Q: What density has been measured for SnI2?
A: 5.29 g/cm³.

Task: give the experimental result for FeCr2O4 (Fd-3m, chromite, spinel, specific gravity of mineral).
Answer: density 5.1 g/cm³

Q: What density has been measured for KAl3Si3O10(OH)2 (muscovite, average, natural mica)?
A: 2.8 g/cm³.

Q: What density has been measured for TaB2 (hexagonal, theoretical density)?
A: 12.6 g/cm³.

Task: give the experimental result for Pb (polycrystal, hard rolled, commercial).
Answer: density 11.4 g/cm³

Q: What density has been measured for LiAlSi2O6 (C2, spodumene)?
A: 3.18 g/cm³.

Q: What density has been measured for LiYF4 (laser crystal, rare-earth-doped)?
A: 3.95 g/cm³.

Task: give the experimental result for Co(H2O)4(N5)2(H2O)4 (170 K).
Answer: density 1.696 g/cm³

Q: What density has been measured for Hg2(H2PO4)2 (P21/c)?
A: 4.7 g/cm³.

Task: give the experimental result for YSF (P63/mmc, hexagonal β).
Answer: density 3.97 g/cm³

Q: What density has been measured for MnO (cubic)?
A: 5.46 g/cm³.

Task: give the experimental result for AlPO4(H2O)2 (variscite).
Answer: density 2.57 g/cm³